Li (Fm-3m, β, fcc) was studied experimentally, and its unit cell equals a = 4.379 Å.
AmO2 (cubic) was studied experimentally, and its unit cell equals a = 5.374 Å.
CaYb2O4 (monoclinically distorted CaFe2O4 type) was studied experimentally, and its unit cell equals a = 9.729 Å, b = 3.322 Å, c = 11.567 Å.
As measured, Al(OH)3 (bayerite, trigonal cell) is found to have a unit cell of a = 5.01 Å.
Cu2MnSb (Fm-3m, L2_1 (Heusler)) was studied experimentally, and its unit cell equals a = 6.097 Å.
K2Ca(SO4)2(H2O) (syngenite, 298 K) was studied experimentally, and its unit cell equals a = 9.775 Å, b = 7.156 Å, c = 6.251 Å.
As measured, LiCs(PO3)2 is found to have a unit cell of a = 19.44 Å, b = 19.027 Å, c = 13.222 Å.
MgSO4(H2O) (kieserite) was studied experimentally, and its unit cell equals b = 7.611 Å, c = 6.921 Å.